Experimental results

compound & method & electron mobility [cm²/(V s)] \\
\hline
In2O3 (film, 3.5e+20 carriers per cm³, Sn-doped 7 wt%, sol-gel dip-coated, annealed in N2 at 300 C) & experiment & 45 \\
IrSb3 (n-type, 300 K) & experiment & 40 \\
Li0.4Co4Sb12 (2e+20 carriers per cm³, filled skutterudite, n-type, high-pressure synthesised, 300 K) & experiment & 61 \\
GaAs (F-43m, zincblende, varies with doping density, 300 K) & experiment & 6500 \\